Table 5. Bandgap of some solids
Material	$E_g$ (eV)
Zr₂Si	0
Rh₃Si₅Y₂	0
MgY₆Si₂S₁₄	2.26
CaIrSi₃	0